Values from experiment

## ZnGeAs2 (direct gap)
Measured results
pressure slope of the gap: 97 meV/GPa